Measurements on KLi2Al(Si4O10)F2 (polylithionite) yield a density of 2.8 g/cm³.

Measurements on CdSO4 (anhydrous) yield a density of 4.69 g/cm³.

By experiment, one obtains for ZnO (hexagonal, 293 K) a density of 5.64 g/cm³.

By experiment, one obtains for Cu(UO2)2(SO4)2(OH)2(H2O)6 (johannite) a density of 3.32 g/cm³.

Measurements on Ba3Al3As5 (rhombohedral, from X-ray cell, 200 K) yield a density of 4.499 g/cm³.

By experiment, one obtains for ZnO (P63mc, wurtzite, 298 K) a density of 5.675 g/cm³.

Measurements on Ga yield a density of 5.904 g/cm³.

By experiment, one obtains for ZnCO3 (trigonal) a density of 4.42 g/cm³.

By experiment, one obtains for KAl3(SO4)2(OH)6 (alunite, typical average for mineral) a density of 2.75 g/cm³.

By experiment, one obtains for Ag3HgPbSbTe5 (mazzettiite, orthorhombic, calculated from X-ray cell) a density of 9.04 g/cm³.

By experiment, one obtains for N2 (solid) a density of 0.96 g/cm³.

Measurements on FeWO4 (P2/c, wolframite, 298 K) yield a density of 7.52 g/cm³.